Measured properties

As measured, SiC (P63mc, 2H, A1, axial optic) is found to have a zone-centre LO phonon of 968 cm⁻¹.
AlSb (ZnS structure) was studied experimentally, and its zone-centre LO phonon equals 345 cm⁻¹.
GaSb (F-43m, zincblende, 298 K) was studied experimentally, and its zone-centre LO phonon equals 237 cm⁻¹.
As measured, ZnTe (F-43m, polycrystal, zincblende) is found to have a zone-centre LO phonon of 203 cm⁻¹.
As measured, SiC (F-43m, 3C, 6 K) is found to have a zone-centre LO phonon of 973.6 cm⁻¹.
As measured, ZnO (P63mc, wurtzite, E1, bulk) is found to have a zone-centre LO phonon of 583 cm⁻¹.
As measured, CdS (F-43m, film, zincblende, ALD film on SiC/Si(111)) is found to have a zone-centre LO phonon of 303 cm⁻¹.
As measured, CaF2 (fluorite) is found to have a zone-centre LO phonon of 473 cm⁻¹.
As measured, GaN (P63mc, wurtzite, E1, in the basal plane, 298 K) is found to have a zone-centre LO phonon of 746 cm⁻¹.
KF was studied experimentally, and its zone-centre LO phonon equals 326 cm⁻¹.
As measured, CdS (P63mc, wurtzite, E1) is found to have a zone-centre LO phonon of 305 cm⁻¹.
As measured, MnO (Fm-3m, rocksalt, 298 K) is found to have a zone-centre LO phonon of 550 cm⁻¹.